Values from experiment

## FeF2 (half e2qQ, asymmetry parameter 0.40, magnetically ordered, for Fe, 4.2 K)
Measured results
quadrupole splitting: 2.9 mm/s